{"formula": "Al2O3 (α (sapphire))", "source": "measured", "Poisson's ratio": 0.29}